Reported measurements

In the laboratory, BaSn0.77Ti0.23Si3O9 (P-6c2, pabstite, natural) shows a unit cell of a = 6.703 Å, c = 9.824 Å.

In the laboratory, BaCeO3 (tetragonal) shows a unit cell of c = 8.804 Å.

According to lab measurements, K4Fe(CN)6 (orthorhombic) has a unit cell of a = 14.01 Å, b = 21.027 Å, c = 4.175 Å.

According to lab measurements, Fe (γ, fcc, high-temperature phase, stable below 1400 C) has a unit cell of a = 3.656 Å.

According to lab measurements, KI (Fm-3m, rock-salt (NaCl type)) has a unit cell of a = 7.06 Å.

According to lab measurements, K3CrF6 (powder, cubic) has a unit cell of a = 8.54 Å.

In the laboratory, Ti0.15Tc0.85 (I-43m, χ (αMn type), annealed at 1500 °C) shows a unit cell of a = 9.512 Å.

According to lab measurements, Rh0.3Cr0.7 (ε hcp, quenched from 1300 to 900 C) has a unit cell of a = 2.649 Å, c = 4.274 Å.

According to lab measurements, Li3TaO4 (β (low-temperature)) has a unit cell of a = 8.5 Å.

In the laboratory, Fe0.945O (Fm-3m, wüstite, rocksalt type) shows a unit cell of a = 4.301 Å.

In the laboratory, CdSb2Te4 (orthorhombic) shows a unit cell of a = 11.41 Å, b = 4.02 Å, c = 13.94 Å.

According to lab measurements, GaSb (300 K) has a unit cell of a = 6.1 Å.

According to lab measurements, Th2Al (I4/mcm, CuAl2 type) has a unit cell of a = 7.62 Å, c = 5.86 Å.

In the laboratory, TaSi2 (hexagonal) shows a unit cell of a = 4.782 Å, c = 6.569 Å.

In the laboratory, Se (alpha, monoclinic, 298 K) shows a unit cell of a = 11.52 Å, b = 9 Å.

In the laboratory, Na2Ti2Sb2O (I4/mmm, powder, anti-K2NiF4 type, 150 K) shows a unit cell of a = 4.16 Å, c = 16.558 Å.

According to lab measurements, Sr3InP3 (orthorhombic) has a unit cell of a = 12.809 Å, b = 4.33 Å, c = 13.866 Å.

According to lab measurements, RuSe2 (Pa-3, pyrite) has a unit cell of a = 5.934 Å.

In the laboratory, NiP3 (NiP3 type, annealed at 400 C) shows a unit cell of a = 7.822 Å.

According to lab measurements, Ca9.9Mg0.8(SiO4)3.4(AlO4)0.6O1.9Cl (I-42m, alinite) has a unit cell of a = 10.451 Å, c = 8.582 Å.

According to lab measurements, LaOI (P4/nmm, PbFCl type) has a unit cell of a = 4.14 Å, c = 9.14 Å.

In the laboratory, AlN (wurtzite) shows a unit cell of a = 3.112 Å, c = 4.982 Å.

According to lab measurements, Rb2MnGe3S8 (orthorhombic) has a unit cell of a = 7.276 Å, b = 12.167 Å, c = 16.835 Å.

In the laboratory, MgV2O4 (Fd-3m, spinel) shows a unit cell of a = 8.416 Å.